[measured] Ca2B5SiO9(OH)5 (polycrystal, at 589 nm, howlite, aggregate mean index): refractive index = 1.6
[measured] CuAl6(PO4)4(OH)8(H2O)4 (at 589 nm, turquoise, anisotropic crystal): refractive index = 1.6
[measured] Cs2(UO2)2(SO4)3 (at 589 nm, least principal value): refractive index = 1.6
[measured] SiO2 (α-quartz): refractive index = 1.6
[measured] AgGaSe2 (I-42d, at 5300 nm, chalcopyrite, in the basal plane): refractive index = 2.6
[measured] GaAs (at 10000 nm, 293 K): refractive index = 3.3
[measured] Si3N4 (at 589 nm): refractive index = 2
[measured] Mg3Pr2(NO3)12(H2O)24 (at 589 nm, hexagonal, along c): refractive index = 1.5
[measured] Ca(IO3)2(H2O) (at 589 nm, brüggenite, middle principal value): refractive index = 1.8
[measured] CaAl4O7 (at 589 nm, β, probably orthorhombic, greatest principal value): refractive index = 1.7
[measured] C (Fd-3m, at 230 nm, diamond): refractive index = 2.7
[measured] Ge4Sb2Te7 (film, at 405 nm, crystalline phase, 298 K): refractive index = 2
[measured] LiAlSi4O10 (P2/c, at 589 nm, petalite, middle principal value): refractive index = 1.5
[measured] NaLiMn8Si10O28(OH)2 (at 589 nm, nambulite, middle principal value): refractive index = 1.7
[measured] Na6CO3(SO4)2 (at 589 nm, burkeite, middle principal value): refractive index = 1.5
[measured] BaMgF4 (at 532 nm, along c): refractive index = 1.5